Take the band gap of CuNbO3 (monoclinic) to be 2.0 eV. With a band gap of approximately 2.8 eV, Cu2SrGeS4 is a semiconductor.